Values from experiment

When I2 (along a, 300 K) is measured, the static permittivity is 6.

When Ca0.67Nd0.33Ti0.67Al0.33O3 (ceramic, microwave frequency) is measured, the static permittivity is 42.

Researchers measured Na0.46K0.04Bi0.5TiO3 (rhombohedral, unpoled, at 1 kHz, along [110], 298 K) and found that its static permittivity is 863.

When FeCO3 (R-3c, siderite, at 1 MHz) is measured, the static permittivity is 9.3.

When CdS (P63mc, wurtzite, clamped, 298 K) is measured, the static permittivity is 8.7.

When Al2O3 (R-3c, sapphire (α-alumina), along a) is measured, the static permittivity is 9.34.

Researchers measured InP (F-43m, zincblende, 300 K) and found that its static permittivity is 12.5.

When CaSiO3 (ceramic, α, at microwave frequency) is measured, the static permittivity is 6.82.

Researchers measured GaAs (zincblende, 298 K) and found that its static permittivity is 13.1.

Researchers measured SrNdGaO4 (ceramic, microwave frequency) and found that its static permittivity is 21.4.

When Ba3.9La9.4Ti18O54 (ceramic, at microwave frequency, hot-pressed) is measured, the static permittivity is 102.

Researchers measured Ba4.08Sr1.92Sm8Ti18O54 (pseudo-tungsten-bronze, at microwave frequency) and found that its static permittivity is 91.3.

When Ca0.8Sr0.2TiO3 (ceramic, at microwave frequency) is measured, the static permittivity is 167.

When RbBr (298 K) is measured, the static permittivity is 4.86.

Researchers measured LiTaO3 (constant stress (free), along c) and found that its static permittivity is 43.4.

Researchers measured GdScO3 (amorphous, film) and found that its static permittivity is 20.

Researchers measured LiTaO3 (X-cut 112° Y-propagation SAW substrate) and found that its static permittivity is 42.

When PbZr0.45Ti0.55O3 (film, perovskite, sputtered, along polarisation direction) is measured, the static permittivity is 400.

Researchers measured Ge (n-type, 20 ohm cm, at 61 GHz, 77 K) and found that its static permittivity is 15.7.

Researchers measured SiO2 (amorphous, vitreous silica, at 1 kHz, high hydroxyl, low alkali, 573 K) and found that its static permittivity is 3.98.

Researchers measured MnTiO3 (ceramic, microwave frequency) and found that its static permittivity is 20.4.

When ZrSiO4 (723 K) is measured, the static permittivity is 8.51.

When La3Mg2TaO9 (hexagonal) is measured, the static permittivity is 24.1.

Researchers measured KBr (Fm-3m, NaCl structure, at 1 MHz, 283 K) and found that its static permittivity is 4.87.

When BaTiO3 (low audio frequency, representative value, 298 K) is measured, the static permittivity is 1200.

Researchers measured Nd2Ti2O7 (ceramic, at 9.1 GHz) and found that its static permittivity is 36.5.

When Sr3Ti2O7 (Ruddlesden-Popper, at microwave frequency) is measured, the static permittivity is 57.9.

Researchers measured Ba0.85Ca0.15Ti0.9Hf0.1O3 (ceramic, R-O-T phase boundary, 298 K) and found that its static permittivity is 4200.

Researchers measured NaBr (Fm-3m, NaCl structure) and found that its static permittivity is 5.99.

When TiO2 (film) is measured, the static permittivity is 40.

Researchers measured Pb(Zn0.3333Nb0.6667)0.92Ti0.08O3 ([001]C-poled, free (constant stress), along a) and found that its static permittivity is 2900.

Researchers measured SiO2 (quartz, at about 100 MHz, in the basal plane) and found that its static permittivity is 4.32.